Values from experiment

compound & method & diffusion prefactor D0 [cm²/s] \\
\hline
Fe (Fm-3m, polycrystal, γ, for Ni, 1409 to 1673 K) & experiment & 3 \\
V (for V, 1873 to 2163 K) & experiment & 58 \\
Sn (self-diffusion, for Sn) & experiment & 9.2 \\
Fe0.951Mn0.049 (polycrystal, for Mn, 983 to 1573 K) & experiment & 0.017 \\